Measured properties

Researchers measured Co3C (Pnma) and found that its density is 8.4 g/cm³.